Laboratory data

Sr0.6Ba0.4Nb2O6 (r13, approximate typical value) was studied experimentally, and its Pockels coefficient equals 24 pm/V. As measured, KH2AsO4 (tetragonal (-42m), r41) is found to have a Pockels coefficient of 12.5 pm/V. As measured, KNbO3 (r13) is found to have a Pockels coefficient of 28 pm/V. Ba2NaNb5O15 (r23, clamped) was studied experimentally, and its Pockels coefficient equals 8 pm/V. LiTaO3 (at 3391.3 nm, r51, unclamped, 298 K) was studied experimentally, and its Pockels coefficient equals 15 pm/V. As measured, Sn2P2S6 (at 633 nm, monoclinic, r331, clamped, 298 K) is found to have a Pockels coefficient of 42 pm/V. KH2PO4 (at 556 nm, paraelectric, r63, unclamped, 298 K) was studied experimentally, and its Pockels coefficient equals 10.5 pm/V. As measured, LiNbO3 (effective rc = r33-(n1/n3)^3 r13, unclamped) is found to have a Pockels coefficient of 19 pm/V. As measured, LiNbO3 (at 633 nm, 3m, r51, clamped (high frequency)) is found to have a Pockels coefficient of 28 pm/V. As measured, KIO3 (at 500 nm, r62) is found to have a Pockels coefficient of 90 pm/V. As measured, LiTaO3 (at 633 nm, r13, clamped, modulation 1 MHz to 1 THz) is found to have a Pockels coefficient of 8 pm/V. As measured, BaTiO3 (at 632.8 nm, tetragonal 4mm, r13, clamped) is found to have a Pockels coefficient of 8 pm/V. As measured, CdSe (hexagonal, r13, clamped) is found to have a Pockels coefficient of 1.8 pm/V. As measured, ZnTe (F-43m, at 3390 nm, zincblende, r41, clamped) is found to have a Pockels coefficient of 3.2 pm/V. As measured, Sr0.75Ba0.25Nb2O6 (effective rc, unclamped) is found to have a Pockels coefficient of 1410 pm/V. HgS (at 3390 nm, trigonal (class 32), r11, clamped) was studied experimentally, and its Pockels coefficient equals 4.2 pm/V.